## Tb(NO3)3(H2O)6 (hexahydrate)
Lab-measured results
formation enthalpy: -3053.9 kJ/mol

## MgCl2 (R-3m, CdCl2 type)
Lab-measured results
formation enthalpy: -642 kJ/mol

## Ni3S2 (298 K)
Lab-measured results
formation enthalpy: -216 kJ/mol

## ZrC (298 K)
Lab-measured results
formation enthalpy: -184.5 kJ/mol

## Co3O4 (Fd-3m, spinel)
Lab-measured results
formation enthalpy: -900 kJ/mol

## BaI2(H2O)2 (298 K)
Lab-measured results
formation enthalpy: -1218 kJ/mol

## InCl2 (298 K)
Lab-measured results
formation enthalpy: -362.9 kJ/mol

## NH4ClO4 (solid)
Lab-measured results
formation enthalpy: -290.3 kJ/mol

## Li2ZrO3 (298 K)
Lab-measured results
formation enthalpy: -1757.3 kJ/mol

## Mn4N (298 K)
Lab-measured results
formation enthalpy: -128.53 kJ/mol

## Hg2Cl2
Lab-measured results
formation enthalpy: -262.1 kJ/mol

## Cu(NO3)2 (298 K)
Lab-measured results
formation enthalpy: -302.98 kJ/mol

## LuH2
Lab-measured results
formation enthalpy: -208 kJ/mol

## Na2B4O7(H2O)10 (borax, 298 K)
Lab-measured results
formation enthalpy: -6262 kJ/mol

## NaClO2
Lab-measured results
formation enthalpy: -303.7 kJ/mol

## ZrO2 (P21/c, baddeleyite)
Lab-measured results
formation enthalpy: -1100.6 kJ/mol

## FeBr2 (298 K)
Lab-measured results
formation enthalpy: -249.8 kJ/mol

## Tl2O (298 K)
Lab-measured results
formation enthalpy: -179 kJ/mol

## C8Rb
Lab-measured results
formation enthalpy: -47.8 kJ/mol

## CaCO3 (calcite, 298 K)
Lab-measured results
formation enthalpy: -1207.4 kJ/mol

## LiClO4
Lab-measured results
formation enthalpy: -380 kJ/mol

## FeBr2 (298 K)
Lab-measured results
formation enthalpy: -251 kJ/mol

## NdS (298 K)
Lab-measured results
formation enthalpy: -464 kJ/mol

## CaHAsO4(H2O)
Lab-measured results
formation enthalpy: -1715.4 kJ/mol

## Pb2Bi2Te5
Lab-measured results
formation enthalpy: -225 kJ/mol

## NaO2 (298 K)
Lab-measured results
formation enthalpy: -260.7 kJ/mol

## KPO3 (monoclinic)
Lab-measured results
formation enthalpy: -1246 kJ/mol

## MoO3
Lab-measured results
formation enthalpy: -714 kJ/mol

## Ba2CaNpO6 (298.15 K)
Lab-measured results
formation enthalpy: -3159.3 kJ/mol

## CuF2(H2O)2 (monoclinic)
Lab-measured results
formation enthalpy: -1169 kJ/mol

## Al2O3
Lab-measured results
formation enthalpy: -1646.7 kJ/mol

## Ag2MoO4
Lab-measured results
formation enthalpy: -839.3 kJ/mol